Y2Co17
Gap: 0 eV

Ca3Co4Sn13
Gap: 0 eV